SiO2 (amorphous, film, for Na) was studied experimentally, and its diffusion prefactor D0 equals 5 cm²/s. Fe (Im-3m, α, for Fe) was studied experimentally, and its diffusion prefactor D0 equals 1.9 cm²/s. As measured, Mn0.005Zr0.995 (polycrystal, for Mn, 1173 to 1473 K) is found to have a diffusion prefactor D0 of 0.00292 cm²/s. Ti (polycrystal, β, higher-energy term of two listed, for Cr, 1223 to 1873 K) was studied experimentally, and its diffusion prefactor D0 equals 4.9 cm²/s. V (for Cr, 1233 to 1473 K) was studied experimentally, and its diffusion prefactor D0 equals 0.0095 cm²/s. TiO2 (P42/mnm, rutile, for O, 980 to 1570 K) was studied experimentally, and its diffusion prefactor D0 equals 0.002 cm²/s. MgO (paired with activation energy 344 kJ/mol, for O) was studied experimentally, and its diffusion prefactor D0 equals 4.3e-05 cm²/s. As measured, Ti (Im-3m, polycrystal, β, for W, 1173 to 1523 K) is found to have a diffusion prefactor D0 of 0.0036 cm²/s. As measured, Se (for Ge, 490 K) is found to have a diffusion prefactor D0 of 9.4e-06 cm²/s. Ag (fcc, for Cu) was studied experimentally, and its diffusion prefactor D0 equals 1.23 cm²/s. U (Im-3m, polycrystal, γ, for Nb, 1064 to 1375 K) was studied experimentally, and its diffusion prefactor D0 equals 0.0487 cm²/s. As measured, Si (for C) is found to have a diffusion prefactor D0 of 0.33 cm²/s. U (Im-3m, γ, for Fe) was studied experimentally, and its diffusion prefactor D0 equals 0.00027 cm²/s. Ni (for Co, 1335 to 1696 K) was studied experimentally, and its diffusion prefactor D0 equals 2.77 cm²/s. LiF (for F, 873 to 1063 K) was studied experimentally, and its diffusion prefactor D0 equals 61 cm²/s. As measured, Pu0.4Zr0.6 (intrinsic diffusion in alloy, for Zr) is found to have a diffusion prefactor D0 of 0.2 cm²/s.